NH4Cl (solid, sample i, 290 K) by measurement -> density 1.5188 g/cm³
Sm0.91Y0.09S by measurement -> density 5.78 g/cm³
H2O (ice, 273 K) by measurement -> density 0.91672 g/cm³
Zr2Si (I4/mcm, C16 tetragonal) by measurement -> density 5.96 g/cm³